Reported measurements

[measured] LiBr (Fm-3m, B1, 298.15 K): standard entropy = 74.06 J/(mol K)
[measured] Cu2SnTe3 (298 K): standard entropy = 278 J/(mol K)
[measured] FeTi: standard entropy = 52.7 J/(mol K)
[measured] ZrW2O8 (298 K): standard entropy = 253 J/(mol K)
[measured] Cs (298 K): standard entropy = 85 J/(mol K)
[measured] KNCS (orthorhombic): standard entropy = 124 J/(mol K)
[measured] SnBr2 (298 K): standard entropy = 150 J/(mol K)
[measured] GaSb (F-43m, zincblende, 298 K): standard entropy = 75 J/(mol K)
[measured] Mg2V2O7 (298 K): standard entropy = 200 J/(mol K)
[measured] CoF3: standard entropy = 94.56 J/(mol K)
[measured] Ba(OH)2(H2O)8 (298 K): standard entropy = 400 J/(mol K)
[measured] AgSnSe2 (298 K): standard entropy = 162 J/(mol K)
[measured] (CaSO4)2(H2O) (trigonal): standard entropy = 261 J/(mol K)
[measured] NaAl3Si3O10(OH)2 (paragonite, 298.15 K): standard entropy = 276 J/(mol K)
[measured] ICl3: standard entropy = 167.36 J/(mol K)
[measured] InCl (cubic, 298 K): standard entropy = 95 J/(mol K)